{"formula": "Cu7Hg6 (R3m, belendorffite, 25 g load)", "source": "lab-measured", "Vickers hardness [kgf/mm²]": 125}
{"formula": "TiC (Fm-3m, NaCl type, load 0.05 kgf)", "source": "lab-measured", "Vickers hardness [kgf/mm²]": 3200}
{"formula": "Ti24.6Al11.8Zr1.3Nb11.1N51.2 (Fm-3m, film, NaCl type, arc ion plated on high-speed steel, -50 V bias)", "source": "lab-measured", "Vickers hardness [kgf/mm²]": 2820}
{"formula": "PbZr0.52Ti0.48O3 (ceramic, bulk sintered reference)", "source": "lab-measured", "Vickers hardness [kgf/mm²]": 350}
{"formula": "VN (fcc metal lattice, microhardness)", "source": "lab-measured", "Vickers hardness [kgf/mm²]": 1520}
{"formula": "Cr2O3 (hexagonal)", "source": "lab-measured", "Vickers hardness [kgf/mm²]": 1200}
{"formula": "FeCoNiCrAl2Si (film, bcc, laser-clad coating, annealed 5 h at 800 C, dendritic segregation, 298 K)", "source": "lab-measured", "Vickers hardness [kgf/mm²]": 830}
{"formula": "FeCoNiMn0.25Al0.25 (polycrystal, fcc, annealed after cold rolling)", "source": "lab-measured", "Vickers hardness [kgf/mm²]": 175.8}
{"formula": "B4C", "source": "lab-measured", "Vickers hardness [kgf/mm²]": 2400}
{"formula": "KCl (literature value)", "source": "lab-measured", "Vickers hardness [kgf/mm²]": 9.7}
{"formula": "NiAs2 (pararammelsbergite)", "source": "lab-measured", "Vickers hardness [kgf/mm²]": 772}
{"formula": "Ag3SbS3 (pyrargyrite, natural mineral, 100 g load, perpendicular to cleavage)", "source": "lab-measured", "Vickers hardness [kgf/mm²]": 71}
{"formula": "Mg24Dy5 (second-phase crystals in Mg alloy, 523 K)", "source": "lab-measured", "Vickers hardness [kgf/mm²]": 146}
{"formula": "CrN (film, HV0.05, 1.3-1.8 um PVD coating on cemented carbide)", "source": "lab-measured", "Vickers hardness [kgf/mm²]": 1680}
{"formula": "PuNi4 (C2/m, PuNi4 type, monoclinic)", "source": "lab-measured", "Vickers hardness [kgf/mm²]": 225}
{"formula": "Zr (polycrystal, 298 K)", "source": "lab-measured", "Vickers hardness [kgf/mm²]": 110}
{"formula": "USn0.8Ni4.2 (microhardness)", "source": "lab-measured", "Vickers hardness [kgf/mm²]": 645}
{"formula": "Ba8Cu5Si41 (Pm-3n, clathrate-I)", "source": "lab-measured", "Vickers hardness [kgf/mm²]": 765}
{"formula": "TaC (Fm-3m, NaCl type, microhardness)", "source": "lab-measured", "Vickers hardness [kgf/mm²]": 1550}
{"formula": "CuBiS2 (emplectite, natural mineral, mean, perpendicular to elongation)", "source": "lab-measured", "Vickers hardness [kgf/mm²]": 222}
{"formula": "W", "source": "lab-measured", "Vickers hardness [kgf/mm²]": 360}
{"formula": "Fe2Al5 (microhardness)", "source": "lab-measured", "Vickers hardness [kgf/mm²]": 820}
{"formula": "CaLa2S4 (ceramic, hot-pressed at 1000 C, 99.6% dense)", "source": "lab-measured", "Vickers hardness [kgf/mm²]": 621}
{"formula": "Au (polycrystal, annealed, 99.99% purity)", "source": "lab-measured", "Vickers hardness [kgf/mm²]": 30}
{"formula": "Mg (polycrystal, microhardness, 98.5% pure powder, sintered and hot extruded)", "source": "lab-measured", "Vickers hardness [kgf/mm²]": 37}
{"formula": "Sn (bct, annealed)", "source": "lab-measured", "Vickers hardness [kgf/mm²]": 5}
{"formula": "Cu5FeS4 (bornite, approximate)", "source": "lab-measured", "Vickers hardness [kgf/mm²]": 100}
{"formula": "Cr2N", "source": "lab-measured", "Vickers hardness [kgf/mm²]": 1571}
{"formula": "SiC (load 0.05 kgf)", "source": "lab-measured", "Vickers hardness [kgf/mm²]": 3500}
{"formula": "Rh0.9944W0.0056 (as-cast, 1 wt% W)", "source": "lab-measured", "Vickers hardness [kgf/mm²]": 116}
{"formula": "Sn (load-corrected true hardness)", "source": "lab-measured", "Vickers hardness [kgf/mm²]": 17.1}
{"formula": "Al2SiO4F2 (topaz, polished section, 10 um indent diagonal)", "source": "lab-measured", "Vickers hardness [kgf/mm²]": 1250}